Experiment gives YMnO3 (hexagonal, apical Mn-O2, shortest, after strong-gravity treatment, for Mn-O, 298 K) a bond length of 1.9 Å.